## LiNO3 (293 K)
Experimental results
density: 2.3658 g/cm³

## Mg3Si2O5(OH)4 (serpentine, from specific gravity)
Experimental results
density: 2.5 g/cm³

## Sb (silvery)
Experimental results
density: 6.7 g/cm³

## Rb6Sn2S7 (orthorhombic, X-ray density)
Experimental results
density: 3.18 g/cm³